Consider Cs2ZnSn3Se8, which has a band gap of around 2.12 eV.

Consider Cs3Cu2I5, which has a band gap of approximately 3.8 eV.